Laboratory data

[lab-measured] NaSc(SeO3)2: unit cell = a = 12.793 Å, b = 5.464 Å, c = 8.14 Å
[lab-measured] Bi4Ta2O11 (powder): unit cell = a = 6.616 Å, b = 7.653 Å, c = 9.878 Å
[lab-measured] Pt4Sn4.4Sb7.6 (Im-3, skutterudite): unit cell = a = 9.33 Å
[lab-measured] C (graphite, reaction layer in SiC/Ni-Cr diffusion bond): unit cell = a = 2.463 Å